Values from experiment

[experimental] CuCrO2 (R-3m, delafossite, for Cr-O): bond length = 1.989 Å
[experimental] Na10Be4Si4O17 (P-43m, Na(1)-O(2), shortest Na-O, for Na-O): bond length = 2.277 Å
[experimental] Co (for Co-Co, 291 K): bond length = 2.5061 Å
[experimental] Mo2BC (Mo2BC type (oC16), for B-B): bond length = 1.79 Å
[experimental] Cs2S6 (2nd bond along S6 chain, for S-S): bond length = 2.1 Å
[experimental] PuBr3 (Cmcm, PuBr3 type, for Pu-Br): bond length = 3.08 Å
[experimental] KH (Fm-3m, NaCl type (B1), for K-H): bond length = 2.856 Å
[experimental] BaIrO3 (C2/m, 5H, mean of Ir3O6 octahedron, for Ir-O, 298 K): bond length = 2.017 Å
[experimental] SiO2 (P42/mnm, stishovite, two longer bonds of SiO6 octahedron, for Si-O): bond length = 1.81 Å
[experimental] LiAlSi2O6 (spodumene, shortest pair in AlO6 octahedron, for Al-O): bond length = 1.818 Å
[experimental] K4Nd(NCS)7(H2O)4 (C2/c, shorter of two distances, for Nd-O): bond length = 2.56 Å
[experimental] Na8(AlSiO4)6(BH4)2 (P-43n, powder, sodalite, for Al-O): bond length = 1.74 Å
[experimental] SiO2 (P3121, powder, α-quartz, shorter of two Si-O distances, for Si-O, 78 K): bond length = 1.611 Å
[experimental] Co76P24 (amorphous, for Co-Co): bond length = 2.64 Å
[experimental] Fe3O4 (Fd-3m, spinel, octahedral site, for Fe-O): bond length = 2.059 Å
[experimental] NiMn (P4/mmm, AuCu I type, for Mn-Mn): bond length = 2.63 Å
[experimental] Al8FeMg3Si6 (hP18, Al(2)-Al(3), for Al-Al): bond length = 2.73 Å
[experimental] CoBr2 (P-3m1, CdI2 type, for Co-Br): bond length = 2.62 Å
[experimental] K2PtBr6 (Fm-3m, J1_1 type, for K-Br): bond length = 3.64 Å
[experimental] KU2(PO4)3 (R-3c, powder, NZP type (β), rhombohedral, shorter set, three U-O(1) bonds, for U-O): bond length = 2.269 Å
[experimental] Ca2Fe2O5 (Pnma, octahedral Fe(1) site, shortest, for Fe-O): bond length = 1.963 Å
[experimental] Mg2SiO4 (Pnma, olivine, mean, octahedral site A(2); natural crystal, about 10% Fe, for Mg-O): bond length = 2.14 Å
[experimental] CsLuNb6Cl18 (mean, apical (outer) Cl ligand, for Nb-Cl): bond length = 2.667 Å
[experimental] KBaFe2(PO4)3 (P213, powder, langbeinite type, P-O(3), for P-O, 4.2 K): bond length = 1.51 Å
[experimental] Cs11O3 (P21/c, mean, Cs coordinated by one O, for Cs-O): bond length = 2.75 Å
[experimental] ZnAl2S4 (Fd-3m, spinel, for Zn-S): bond length = 2.43 Å
[experimental] NbI4 (metal-metal bonded pair, for Nb-Nb): bond length = 3.31 Å
[experimental] SrF2 (fluorite, for Sr-F): bond length = 2.5 Å
[experimental] Co3(AsO4)2 (P21/c, As(1)-O(12), for As-O): bond length = 1.722 Å
[experimental] CaMg(CO3)2 (R-3, dolomite, ordered, untreated, for Mg-O): bond length = 2.0839 Å
[experimental] Co(NH3)6ZnCl4Cl (Pnma, to N(1) site, for Co-N): bond length = 1.968 Å
[experimental] SiI4 (for Si-I): bond length = 2.46 Å